Experimental results

Mn (cubic, 293 K) by measurement -> density 7.44 g/cm³
UAl3 (Pm-3m, AuCu3 type) by measurement -> density 6.8 g/cm³
Ce2S3 (α (orthorhombic)) by measurement -> density 5.18 g/cm³
KGd(SO4)2(H2O) (298 K) by measurement -> density 3.53 g/cm³
Na6ZnTi4Si8O28(H2O)4 (Pccn, kukisvumite, calculated from cell) by measurement -> density 2.95 g/cm³
(NH4)2GeF6 (hexagonal) by measurement -> density 2.564 g/cm³
Pb2(CO3)Cl2 (P4/mbm, phosgenite, measured specific gravity) by measurement -> density 6.133 g/cm³
ZrO2 (α) by measurement -> density 5.68 g/cm³
SiO2 (α-quartz (high-temperature form), at the low-high quartz transition, 846 K) by measurement -> density 2.533 g/cm³
U (Cmcm, α, orthorhombic, 298 K) by measurement -> density 19.16 g/cm³
FeCO3 (siderite, specific gravity of mineral) by measurement -> density 3.8 g/cm³
HgS (cinnabar, 293 to 298 K) by measurement -> density 8.1 g/cm³
CsAl(SO4)2(H2O)12 by measurement -> density 1.999 g/cm³
Sb13Se16Br2(AlCl3.20Br0.80)5 (triclinic, calculated from X-ray cell) by measurement -> density 3.95 g/cm³
CaFe(SiO3)2 (hedenbergite) by measurement -> density 3.55 g/cm³
FeO(OH) (goethite) by measurement -> density 4.268 g/cm³
Cu (wire, from specific gravity) by measurement -> density 8.91 g/cm³
GeTe (distorted NaCl type) by measurement -> density 6.2 g/cm³
Co3B (orthorhombic, theoretical density) by measurement -> density 8.13 g/cm³
CuS (P63/mmc, covellite, 298 K) by measurement -> density 4.682 g/cm³
NaCuFe2(VO4)3 (P-1, howardevansite, calculated from X-ray cell) by measurement -> density 3.814 g/cm³
Ca4Fe2Si6O15(OH)6 (tungusite, specific gravity of natural mineral) by measurement -> density 2.59 g/cm³
Ca2Fe3(AsO4)3O2(H2O)3 (arseniosiderite, natural mineral, specific gravity) by measurement -> density 3.52 g/cm³
Mg2GeO4 (Pnma, olivine, 298 K) by measurement -> density 4.018 g/cm³
KAlSi3O8 (orthoclase, approximate, 298 K) by measurement -> density 2.56 g/cm³
Ca7Ga1.33N4 (orthorhombic) by measurement -> density 2.84 g/cm³
BaTiO3 (theoretical (fully dense) density) by measurement -> density 6.02 g/cm³
(NH4)2SiF6 (Fm-3m, cryptohalite, calculated from measured cell) by measurement -> density 2.029 g/cm³
Cu2O (Pn-3m, cuprite, approximate specific gravity of mineral) by measurement -> density 6 g/cm³
TaC (NaCl type, theoretical (from lattice)) by measurement -> density 14.53 g/cm³
P (cubic, 293 K) by measurement -> density 1.82 g/cm³
Ba3PbBi6Se13 (monoclinic, X-ray density from cell, 168 K) by measurement -> density 7.081 g/cm³